| composition | density [g/cm³], experimental |
|---|---|
| Cu3.71Ba4Ge2Te9 (orthorhombic, X-ray density) | 5.854 |
| BaTiSi3O9 (P-62c, benitoite, calculated from X-ray cell) | 3.68 |